SrSO4 (celestine, at about 100 MHz, along c) was studied experimentally, and its static permittivity equals 8.1. NaNbO3 (small AC field, antiferroelectric, along c, 298 K) was studied experimentally, and its static permittivity equals 670. As measured, NH4H2AsO4 (unclamped (constant stress), in the basal plane) is found to have a static permittivity of 75. CaZr0.985Ti0.015O3 (ceramic, at 4 GHz) was studied experimentally, and its static permittivity equals 29. As measured, Bi0.62Pb0.38Mg0.31Ti0.69O3 (ceramic, sintered at 1075 C) is found to have a static permittivity of 625. As measured, Sm0.5Li0.275Na0.225TiO3 (perovskite, at 10 GHz) is found to have a static permittivity of 85. (CaTiO3)0.66(LaAlO3)0.34 (ceramic, perovskite, at microwave frequency) was studied experimentally, and its static permittivity equals 44. Ca0.6La0.4Ti0.6Ga0.4O3 (ceramic, at microwave frequency) was studied experimentally, and its static permittivity equals 45. CaGa2S4 (Fddd, orthorhombic) was studied experimentally, and its static permittivity equals 15. As measured, Pb0.5Ca0.5Fe0.5Ta0.5O3 (ceramic, at 7 GHz) is found to have a static permittivity of 83.9. As measured, CaCO3 (R-3c, calcite, field across cleavage, 100 Hz to 10 MHz) is found to have a static permittivity of 7.31. BaBr2(H2O)2 (powder, at 63 MHz, powder value converted to compact solid, 291 K) was studied experimentally, and its static permittivity equals 10.95. As measured, Ca0.85Nd0.1Mg0.1667Nb0.3333Ti0.5O3 (ceramic, orthorhombic perovskite, at microwave frequency, sintered at 1400 C for 3 h) is found to have a static permittivity of 54. As measured, LiTaO3 (corundum, free permittivity, approximate, 298 K) is found to have a static permittivity of 43.4. PbTm0.5Nb0.5O3 (ceramic, approximate value, antiferroelectric phase, 298 K) was studied experimentally, and its static permittivity equals 100. As measured, ZrO2 (gate dielectric) is found to have a static permittivity of 25. ZnS (F-43m, sphalerite, at 1 MHz) was studied experimentally, and its static permittivity equals 7.5. CdSe (P63mc, wurtzite, clamped, along c) was studied experimentally, and its static permittivity equals 10.2. As measured, BaCl2 (anhydrous, at 60 MHz, 293 K) is found to have a static permittivity of 11.4. As measured, NH4H2PO4 (clamped (constant strain), in the basal plane) is found to have a static permittivity of 58. K0.48Na0.52Nb0.925Bi0.075O3 (ceramic, hot-pressed, 298 K) was studied experimentally, and its static permittivity equals 716. As measured, LiF is found to have a static permittivity of 9.1. As measured, PbCd0.25Mn0.25Nb0.5O3 (ceramic, perovskite, approximate value, 265 K) is found to have a static permittivity of 140. LiGaO2 (clamped, along b, 298 K) was studied experimentally, and its static permittivity equals 5.8.